$E_g$(MnSe) = 2.5 eV. MnB has no energy gap: it is a metal.